Na2(OH)(NO2) | lab-measured | melting point 538 K
Ca3MgSi2O8 (merwinite, incongruent) | lab-measured | melting point 1850 K
NiI2 (R-3m, CdCl2 type, mean of 6 measurements) | lab-measured | melting point 1070 K
Zr (Im-3m, bcc β) | lab-measured | melting point 2128 K